- GeO2 (quartz): hardness (measured) 480 kgf/mm²
- TiC (film, hard coating): hardness (measured) 2900 kgf/mm²
- TiC: hardness (measured) 2450 kgf/mm²
- GaP (F-43m, zincblende): hardness (measured) 940 kgf/mm²